Laboratory data

composition, source, defect level below the conduction band [meV]
"CuInSe2 (donor, In-rich material, for In on Cu antisite)", measured, 35
"Al0.25Ga0.75As (electron-irradiation trap E3, corrected activation energy, tentative assignment, for Ga vacancy)", measured, 680
"Si (isolated double donor, +/2+, 1s(A1) ground state, for S)", measured, 614
"SiC (P63mc, 4H, donor, hexagonal site h, for N)", measured, 50
"Si (donor, ground state, for P)", measured, 46
"AlSb (zinc-blende, donor, for Te)", measured, 78
"SiC (P63mc, 6H, donor, level D1, for N)", measured, 85
"SiC (cubic, donor, isolated substitutional on C site, for N)", measured, 54
"SiC (4H, donor, carbon site, approximate, for N)", measured, 100
"Al0.2Ga0.8As (film, deeper oxygen-related electron trap, acceptor-like, apparent emission activation energy, for O)", measured, 550
"ZnSe (shallow donor, Zn site, 1s ground state, for Ga)", measured, 27.9
"SiC (6H, donor, for N)", measured, 125
"Ge (donor, ground-state ionization energy, for Sb)", measured, 9.6
"GaN (donor, N site; measured 1s-2p spacing plus calculated 2p binding energy, for O)", measured, 33.5
"Si (singly ionized donor, tentative assignment, for Se pair)", measured, 387.9
"SiC (P63mc, 6H, donor, second of three sites, for N)", measured, 137.6